Experiment gives Nb3Ge (Pm-3n, film, A15, before irradiation) a unit cell of a = 5.138 Å.

Experiment gives AlSb (cubic, 300 K) a unit cell of a = 6.136 Å.